Experimental results

Si (donor, for Fe-O complex) by measurement -> defect level above the valence band 0.33 eV
Ge (acceptor, lowest level, for Zn) by measurement -> defect level above the valence band 0.03 eV